composition, source, Debye temperature [K]
InAs (listed as high-temperature value), lab-measured, 234
"Ba8Ga10Si36 (powder, type-I clathrate, diffraction)", lab-measured, 352.17
"Co2SiO4 (Pnma, olivine, from Hill average of measured single-crystal elastic constants, elastic, 298 K)", lab-measured, 551
"Pb (film, evaporated layer 0.6-1.6 um thick)", lab-measured, 85
"In (low-temperature limit, calorimetric, 0 K)", lab-measured, 111
"GdNi (Cmcm, CrB type, Debye fit above the Curie point, corrected for 5 at.% oxide, calorimetric)", lab-measured, 205
"Bi2Te2.7Se0.3 (polycrystal, nominal composition, Te-deficient, n-type, elastic)", lab-measured, 154.9
"H2 (solid, ortho-hydrogen; from measurements near half the Debye temperature)", lab-measured, 105